Measured properties

By experiment, one obtains for NaI (extrinsic, low-temperature range, 443 to 623 K) an activation energy of ionic conduction of 0.5989 eV. Measurements on CuSO4 (powder, pressed powder, 773 to 843 K) yield an activation energy of ionic conduction of 2.21 eV. Measurements on NaCl (Fm-3m, NaCl structure, anion part of two-term fit, for Cl) yield an activation energy of ionic conduction of 2.07 eV. By experiment, one obtains for Li5GaO4 (amorphous, glass, for Li, 298 to 533 K) an activation energy of ionic conduction of 0.52 eV.